[lab-measured] Pb(Zn0.3067Nb0.6133Ti0.08)O3 (free (constant stress), along poling direction): static permittivity = 7700
[lab-measured] GaP (F-43m, zincblende, 300 K): static permittivity = 11
[lab-measured] RbH2AsO4 (tetragonal, point group -42m, clamped, along c): static permittivity = 24
[lab-measured] BaTiO3 (film, approximate): static permittivity = 200
[lab-measured] Bi3.25Nd0.75Ti3O12 (ceramic): static permittivity = 174
[lab-measured] CaTiO3 (ceramic, microwave frequency): static permittivity = 180
[lab-measured] Hf0.20Sn0.05Ti0.75O2 (film): static permittivity = 58
[lab-measured] Sr0.6Ba0.4Nb2O6 (P4bm, tetragonal tungsten bronze, along c): static permittivity = 880
[lab-measured] Pb(Mg0.3333Nb0.6667)0.67Ti0.33O3 (along [001] poling axis, constant stress, multidomain, along [001], 298 K): static permittivity = 8200
[lab-measured] Pb0.99Bi0.01ZrO3 (ceramic): static permittivity = 110
[lab-measured] Pb(Ti0.48Zr0.52)O3 (ceramic, poled, along poling axis, constant stress): static permittivity = 730
[lab-measured] ZnS (F-43m, sphalerite, radio frequencies, natural mineral): static permittivity = 7.9
[lab-measured] Na2CO3 (at 1 kHz): static permittivity = 8.4
[lab-measured] Bi0.99La0.0038Nd0.0062NbO4 (ceramic, at microwave frequency): static permittivity = 44
[lab-measured] SiO2 (amorphous, film, low pressure CVD): static permittivity = 4
[lab-measured] Ba4.2(Sm0.7Nd0.3)9.2Ti18O54 (ceramic, at 3.5 GHz): static permittivity = 85